Reported measurements

As measured, Al2O3 (R-3c, at 132275 nm, sapphire, in the basal plane) is found to have a refractive index of 3.0906. As measured, PbSeO4 (at 589 nm, kerstenite, middle principal value) is found to have a refractive index of 1.97. As measured, KBr (infrared) is found to have a refractive index of 1.53. SiC (F-43m, at 671 nm, β (zincblende), lithium light) was studied experimentally, and its refractive index equals 2.63. SiO2 (amorphous, at 308 nm, fused silica) was studied experimentally, and its refractive index equals 1.4858. As measured, Zn4Si2O7(OH)2(H2O) (at 589 nm, hemimorphite, yellow light, middle principal value) is found to have a refractive index of 1.617. As measured, SbSBr (at 570 nm, along c) is found to have a refractive index of 4.01. As measured, (NH4)2Mn2(SO4)3 (at 589 nm) is found to have a refractive index of 1.57. As measured, LiClO4(H2O)3 (at 532 nm, hexagonal, in the basal plane) is found to have a refractive index of 1.49. As measured, KTa0.65Nb0.35O3 (at 632.8 nm) is found to have a refractive index of 2.29. MgSO4(H2O)4 (at 589 nm, leonhardtite (starkeyite), least principal value) was studied experimentally, and its refractive index equals 1.49. Ta2O5 (at 400 nm, thin-film databook value) was studied experimentally, and its refractive index equals 2.28. PbCO3 (at 589 nm, cerussite, least principal value) was studied experimentally, and its refractive index equals 1.8037. Gd3Sc2Ga3O12 (at 628 nm, cubic garnet) was studied experimentally, and its refractive index equals 1.97. Be (film, at 546.1 nm, evaporated film, possibly containing oxide or nitride) was studied experimentally, and its refractive index equals 2.66. Rb2SiF6 (at 589 nm) was studied experimentally, and its refractive index equals 1.3534. Na3AlF6 (film, evaporated film) was studied experimentally, and its refractive index equals 1.35. LiAlSi2O6 (at 589 nm, spodumene, greatest principal value) was studied experimentally, and its refractive index equals 1.675. MnCO3 (R-3c, at 589 nm, rhodochrosite, in the basal plane, 298 K) was studied experimentally, and its refractive index equals 1.818. SrB2(SiO4)2 (at 589 nm, greatest principal value) was studied experimentally, and its refractive index equals 1.632. Ca(NbO3)2 (Pbcn, fersmite, greatest principal value) was studied experimentally, and its refractive index equals 2.18. As measured, C (amorphous, film, at 632 nm, diamond-like carbon, laser-ablated from graphite, 1064 nm, 5e11 W/cm2, 25% sp2) is found to have a refractive index of 2.35. As measured, Te (film) is found to have a refractive index of 5. H2O (ice, visible wavelengths, approximate) was studied experimentally, and its refractive index equals 1.3. As measured, GaAs (at 700 nm) is found to have a refractive index of 3.755. RbHSO4 was studied experimentally, and its refractive index equals 1.473. As measured, Mg(UO2)2(PO4)2(H2O)8 (at 589 nm, saléeite, greatest principal value) is found to have a refractive index of 1.574. As measured, RbAlSiO4 (at 589 nm, hexagonal, nepheline type, along c) is found to have a refractive index of 1.526. Tl2Cu(SeO4)2(H2O)6 (at 589 nm, middle principal value) was studied experimentally, and its refractive index equals 1.6565. As measured, Au (film, at 650 nm) is found to have a refractive index of 0.142. As measured, H2O (ice, typical value, in the basal plane) is found to have a refractive index of 1.309. As measured, LiB3O5 (at 253.7 nm, least principal value) is found to have a refractive index of 1.6335.